Reported measurements

ZnO (303 K) | experimental | transverse speed of sound 2.7 km/s
Cr2O3 (R-3c, polycrystal, α-corundum structure) | experimental | transverse speed of sound 5 km/s
Ti | experimental | transverse speed of sound 3.1 km/s
CaMg(CO3)2 (R-3, dolomite) | experimental | transverse speed of sound 4.2 km/s
Na0.44Ca0.56Al1.56Si2.44O8 (plagioclase, displacement along [100], along [001]) | experimental | transverse speed of sound 3.4 km/s
Ba6Er2Al4O15 (ceramic, about 96% dense ceramic, 298 K) | experimental | transverse speed of sound 3.2 km/s
AlAs (F-43m, zincblende, TA2 mode, along [110]) | experimental | transverse speed of sound 3.9 km/s
NaCl (halite) | experimental | transverse speed of sound 2.6 km/s
NaClO3 (cubic, along [111], 298 K) | experimental | transverse speed of sound 2.5 km/s
(Mg0.91Fe0.09)2SiO4 (Fd-3m, ringwoodite, isotropic aggregate, 298 K) | experimental | transverse speed of sound 5.7 km/s
W (298 K) | experimental | transverse speed of sound 2.9 km/s
LiIO3 (hexagonal, Hill average of measured adiabatic single-crystal elastic constants, 298 K) | experimental | transverse speed of sound 2.2 km/s
(Fe0.63Mg0.29Ca0.08)3Al2Si3O12 (Ia-3d, garnet, displacement along [001], along [110]) | experimental | transverse speed of sound 4.8 km/s
MgSiO3 (ilmenite, VRH aggregate from single-crystal moduli, 298 K) | experimental | transverse speed of sound 5.9 km/s
NiO (293 K) | experimental | transverse speed of sound 3.7 km/s
CsBr (Pm-3m, CsCl type, Hill average of single-crystal constants, 298 K) | experimental | transverse speed of sound 1.4 km/s
Mg | experimental | transverse speed of sound 3.1 km/s
SiO2 (quartz, AC-cut, hypersound at 1 GHz, along AC-cut direction, 140 K) | experimental | transverse speed of sound 3.3 km/s
MnP (polarised along c, along b, 296 K) | experimental | transverse speed of sound 4.9 km/s
Fe (Im-3m, bcc, 298 K) | experimental | transverse speed of sound 3.1 km/s
Na0.76Ca0.24Al1.24Si2.76O8 (plagioclase, displacement along [1-10], along [110]) | experimental | transverse speed of sound 3.7 km/s
CdS (along 39.7° rotated Y) | experimental | transverse speed of sound 2.1 km/s
CoSb3 (Im-3, skutterudite, 95% dense, 298 K) | experimental | transverse speed of sound 2.8 km/s
CsBr (Pm-3m, CsCl type, Hill average of single-crystal constants, 286 K) | experimental | transverse speed of sound 1.4 km/s